Values from experiment

| composition | refractive index, measured |
|---|---|
| CuAs2O4 (at 589 nm, trippkeite, natural mineral, along c) | 2.12 |
| As20Se80 (amorphous, at 1800 nm) | 2.6013 |
| ZnTe (at 1515 nm, 298 K) | 2.734 |
| SiO2 (amorphous, at 850 nm) | 1.453 |
| AlN (film, at 550 nm, sputtered at 60% nitrogen, 298 K) | 2.05 |
| PbU4O13(H2O)4 (Cmc21, at 589 nm, fourmarierite, greatest principal value) | 1.89 |
| Al2O3 (at 4000 nm) | 1.66 |
| TeO2 (film, at 589 nm) | 1.95 |
| Bi12SiO20 (cubic) | 2.54 |
| ZrO2 (at 589 nm, baddeleyite, greatest principal value) | 2.2 |
| KTa0.65Nb0.35O3 (285 to 310 K) | 2.287 |
| CaB2(SiO4)2 (at 589 nm, danburite, single value) | 1.63 |
| CaAl2Si4O12(H2O)4 (at 589 nm, laumontite, fully hydrated, least principal value) | 1.515 |
| Cu2(AsO4)(OH) (at 589 nm, olivenite, natural, Tintic, greatest principal value) | 1.863 |
| InN (infrared) | 2.9 |
| KAl(SO4)2(H2O)11 (at 589 nm, kalinite, middle principal value) | 1.452 |